Experimental results

formula & method & Curie temperature [K] \\
\hline
TbNi4B & experiment & 21 \\
Ho (P63/mmc, hcp, transition from helical antiferromagnetic to conical ferromagnetic state) & experiment & 20 \\
Sr2FeMoO6 (ordered double perovskite) & experiment & 420 \\
MnAs (P63/mmc, NiAs type, in 0.1 T field, first-order transition) & experiment & 318 \\
La0.925Sr0.075Cu0.925Mn0.075SO (1111, approximate) & experiment & 200 \\
Nd2Fe17N3 (R-3m, Th2Zn17 type, nitrogen content slightly below 3) & experiment & 725 \\
UAsSe & experiment & 109 \\
Gd5Si4 (Pnma, approximate) & experiment & 335 \\